Values from experiment

By experiment, one obtains for NaH a formation enthalpy of -59.9 kJ/mol.
Measurements on NaHSeO4 (298.15 K) yield a formation enthalpy of -822.23 kJ/mol.
By experiment, one obtains for NaCa2Mg4Al3Si6O22(OH)2 (pargasite, 298 K) a formation enthalpy of -12720 kJ/mol.
By experiment, one obtains for PtI2 (298 K) a formation enthalpy of -16.7 kJ/mol.